Values from experiment

Q: What thermal conductivity has been measured for Ru (298 K)?
A: 112 W/(m K).

Task: give the experimental result for Ga2O3 (β, along [001]).
Answer: thermal conductivity 15 W/(m K)

Task: give the experimental result for BeO (adamantine, 298 K).
Answer: thermal conductivity 370 W/(m K)

Q: What thermal conductivity has been measured for MgO (ceramic, 298 K)?
A: 42 W/(m K).

Task: give the experimental result for TiC (1239 K).
Answer: thermal conductivity 41 W/(m K)

Task: give the experimental result for Ti (293 K).
Answer: thermal conductivity 25 W/(m K)

Q: What thermal conductivity has been measured for Li (Im-3m, bcc, 293.15 K)?
A: 85 W/(m K).

Q: What thermal conductivity has been measured for KCr(SO4)2(H2O)12 (chrome alum, 298 K)?
A: 1.9 W/(m K).

Task: give the experimental result for Al (film, metallisation layer, typical value).
Answer: thermal conductivity 180 W/(m K)

Q: What thermal conductivity has been measured for Si3N4 (crystalline)?
A: 28 W/(m K).

Q: What thermal conductivity has been measured for MoS2 (film, 3 layers, CVD, in the basal plane, 300 K)?
A: 45 W/(m K).

Task: give the experimental result for Ag (RRR 30, 293 K).
Answer: thermal conductivity 421 W/(m K)

Q: What thermal conductivity has been measured for Au (800 K)?
A: 284 W/(m K).

Q: What thermal conductivity has been measured for Zr (polycrystal, 273 K)?
A: 23 W/(m K).

Task: give the experimental result for Ag0.809In0.142Cd0.049 (fcc, 673 K).
Answer: thermal conductivity 82 W/(m K)

Q: What thermal conductivity has been measured for SiC (ceramic, β, cubic)?
A: 42 W/(m K).